Cu5FeS4 (at 650 nm, bornite) was studied experimentally, and its reflectance equals 26 %.
As measured, PbS (Fm-3m, at 481 nm, galena) is found to have a reflectance of 46.3 %.
As measured, Ag3Sb (Pmm2, at 640 nm, dyscrasite, R2, maximum for polarised light) is found to have a reflectance of 63.1 %.
Cu (at 250 nm) was studied experimentally, and its reflectance equals 37 %.
As measured, Au (at 200 nm) is found to have a reflectance of 20 %.
NiTe2 (P-3m1, at 400 nm, melonite, R1 of bireflectance pair, polished section) was studied experimentally, and its reflectance equals 52.9 %.
BaSO4 (polycrystal, at 22000 nm, baryte, fine-grained natural baryte) was studied experimentally, and its reflectance equals 6.34 %.
NiS (at 546 nm, millerite, approximate, in air, maximum over crystal orientations) was studied experimentally, and its reflectance equals 56 %.
As measured, Rh (at 600 nm) is found to have a reflectance of 78 %.
As measured, Al (film, at 850 nm, approximate, at reflectance minimum) is found to have a reflectance of 85 %.
NH4Br (at 63000 nm, solid, residual-ray band) was studied experimentally, and its reflectance equals 66.4 %.
As measured, Au (at 600 nm, 298 K) is found to have a reflectance of 92 %.
As measured, RhNiAs (P4/nmm, at 470 nm, zaccariniite, Cu2Sb type, R1, synthetic) is found to have a reflectance of 49.1 %.
TiO2 (at 589 nm, rutile, maximum of anisotropic reflectance) was studied experimentally, and its reflectance equals 23.6 %.
As measured, CaMn2O4 (at 546 nm, marokite, minimum of anisotropic reflectance, polished section) is found to have a reflectance of 16 %.
Ir (at 193 nm) was studied experimentally, and its reflectance equals 40 %.
As measured, Ag3Sb (Pmm2, at 400 nm, dyscrasite, R2, maximum for polarised light) is found to have a reflectance of 57.7 %.
As measured, Mg (at 650 nm, polished surface, 293 K) is found to have a reflectance of 90 %.
Co (Fm-3m, film, at 234 nm, fcc, approximate, at 5.3 eV) was studied experimentally, and its reflectance equals 40 %.
As measured, Co3Se4 (Fd-3m, at 400 nm, bornhardtite) is found to have a reflectance of 41.3 %.
PtAs2 (Pa-3, at 700 nm, sperrylite) was studied experimentally, and its reflectance equals 53.4 %.
CuS (at 589 nm, covellite, maximum of anisotropic reflectance) was studied experimentally, and its reflectance equals 24 %.
As measured, Cr2O3 (at 589 nm, eskolaite) is found to have a reflectance of 18 %.
In(OH)3 (dzhalindite, in air, visible light, rounded) was studied experimentally, and its reflectance equals 8 %.